formula & method & Seebeck coefficient [μV/K] \\
\hline
Bi0.95Sb0.05 (n-type, undoped semimetal, along c, 300 K) & experiment & -110 \\
Ni0.76Al0.24 (polycrystal, nominal composition, 300 K) & experiment & 9.9 \\
Ag42.5In42.5Yb15 (icosahedral quasicrystal, 298 K) & experiment & 12 \\
Cu2GeS3 (3e+17 carriers per cm³, p-type, 298 K) & experiment & 439 \\
ZnO (film, n-type, Al-doped, c-axis oriented on Al2O3, deposited at 600 C, 1e18 carriers at 300 K, 600 K) & experiment & -183 \\
Pb0.97Cd0.03Se (6e+19 carriers per cm³, face-centred cubic, n-type, 1% Sb-doped, 298 K) & experiment & -75 \\
NbN0.75 & experiment & -4.2 \\
Ru (1500 K) & experiment & -7.5 \\
SnS (3.4e+19 carriers per cm³, p-type, about 2% Na-doped, 298 K) & experiment & 211 \\
Ni5Si2 & experiment & -2 \\
Si0.63Ge0.37 (polycrystal, 1.8e+20 carriers per cm³, n-type, P-doped, pressure-sintered and recrystallized, 99.5% dense, printed as magnitude) & experiment & -113 \\
CeB6 & experiment & 2.8 \\
K0.3MoO3 (blue bronze, approximate, metallic phase above 182 K, along [102], 298 K) & experiment & -60 \\
Ba8Ga16Si30 (8.7e+20 carriers per cm³, type I clathrate, n-type, 298 K) & experiment & -47 \\
Cu2GeTe3 (p-type, metallic, 298 K) & experiment & 13 \\
Bi (undoped, along c, 300 K) & experiment & -102 \\
Cu0.58Ni0.42 (constantan) & experiment & -42 \\
Tb (500 K) & experiment & 0.3 \\
U (100 K) & experiment & 3 \\
Bi1.6Sb0.4Te3 (1.1e+19 carriers per cm³, p-type, in the basal plane, 298 K) & experiment & 190 \\
Ag (1200 K) & experiment & 10 \\
Zn (273 K) & experiment & 1.8 \\
W (293 K) & experiment & 1.3 \\
NbCoSn (4.8e+20 carriers per cm³, nearly single-phase, directionally solidified, approximate temperature, 900 K) & experiment & -250 \\
La5Ge3 & experiment & -1.7 \\
Y (in the basal plane, 200 K) & experiment & -1.9 \\
TaS2 (P-3m1, 1T, metallic phase above 350 K transition, along a, 363 K) & experiment & 3.1 \\
Cu (older Pb reference scale, 100 K) & experiment & 1.2 \\
Li (273 K) & experiment & 11 \\
Cu (1300 K) & experiment & 6.9 \\
V (100 K) & experiment & 2.9 \\
Ba7.81Ga15.72Si29.83 (6.3e+21 carriers per cm³, 298 K) & experiment & -35 \\